composition & method & unit cell \\
\hline
Ca5F(PO4)3 (H5_7 type) & experiment & a = 9.38 Å, c = 6.89 Å \\
Sr3Ga3N5 (triclinic) & experiment & a = 5.936 Å, b = 7.238 Å, c = 8.685 Å \\
Pr0.5Sr0.5Mn0.85Fe0.15O3 (powder, orthorhombic perovskite, 298 K) & experiment & a = 5.374 Å, b = 5.437 Å, c = 7.708 Å \\
KO2 (β, face-centered cubic, above 100 C) & experiment & a = 6.09 Å \\